Experimental results

compound & method & heat capacity [J/(mol K)] \\
\hline
K3PO4 & experiment & 164.8 \\
SiC & experiment & 30.4 \\